Experimental results

Ag (at 395 nm) by measurement -> reflectance 87.1 %
Mn (at 187.8 nm) by measurement -> reflectance 28.8 %
AgFe2S3 (Cmce, at 580 nm, sternbergite, R2, higher reflectance of anisotropic section) by measurement -> reflectance 37.9 %
HgS (cinnabar, ore microscopy, visible light) by measurement -> reflectance 28 %
Cu2Sb (P4/nmm, at 580 nm, cuprostibite, R1 of anisotropic polished section, natural mineral) by measurement -> reflectance 37.9 %
InP (at 24000 nm, polished surface) by measurement -> reflectance 16 %
FeO(OH) (Pnma, at 420 nm, goethite, minimum) by measurement -> reflectance 17 %
Pb3Sb8S15 (C2/c, at 580 nm, fülöppite, R2, higher polarised reflectance) by measurement -> reflectance 39.6 %
PbS (Fm-3m, at 589 nm, galena, natural mineral, polished section) by measurement -> reflectance 43.1 %
NiSb (P63/mmc, at 640 nm, breithauptite, R1 of anisotropic section) by measurement -> reflectance 53.6 %
Co (at 563.5 nm, in the basal plane) by measurement -> reflectance 64.6 %
Fe3C (at 589 nm, cementite) by measurement -> reflectance 56.5 %